Values from experiment

## Ge (150 K)
Experimental results
linear thermal expansion coefficient: 4 10⁻⁶/K

## LaNb0.9Sb0.1O4 (C2/c, fergusonite, in dry Ar, 298 to 624 K)
Experimental results
linear thermal expansion coefficient: 16.7 10⁻⁶/K

## Ti (commercially pure)
Experimental results
linear thermal expansion coefficient: 9 10⁻⁶/K

## LiIO3 (in the basal plane, 100 K)
Experimental results
linear thermal expansion coefficient: 14 10⁻⁶/K

## BaB2Si2O8 (powder, maleevite, along c, 303 to 1173 K)
Experimental results
linear thermal expansion coefficient: 5.1 10⁻⁶/K

## Al (300 K)
Experimental results
linear thermal expansion coefficient: 23.024 10⁻⁶/K

## BeO (ceramic, sintered substrate)
Experimental results
linear thermal expansion coefficient: 8 10⁻⁶/K

## Cu3SbSe4 (sphalerite)
Experimental results
linear thermal expansion coefficient: 12.4 10⁻⁶/K

## Cu0.706Zn0.294 (Fm-3m, α (fcc), 273 to 573 K)
Experimental results
linear thermal expansion coefficient: 19.9 10⁻⁶/K

## MgF2 (along c, 300 K)
Experimental results
linear thermal expansion coefficient: 13.42 10⁻⁶/K

## LiYF4 (I41/a, scheelite, along c, 300 K)
Experimental results
linear thermal expansion coefficient: 10.05 10⁻⁶/K

## Ni (film, electrodeposited, sulfamate bath, 293 to 673 K)
Experimental results
linear thermal expansion coefficient: 14.8 10⁻⁶/K

## MgO (ceramic, 1273 K)
Experimental results
linear thermal expansion coefficient: 15 10⁻⁶/K

## MnF2 (along c, 300 K)
Experimental results
linear thermal expansion coefficient: 12.6 10⁻⁶/K

## Zn (polycrystal, textured sheet rolled to 2.27 mm, along transverse direction)
Experimental results
linear thermal expansion coefficient: 18.7 10⁻⁶/K

## AgGaTe2 (I-42d, chalcopyrite)
Experimental results
linear thermal expansion coefficient: 4.2 10⁻⁶/K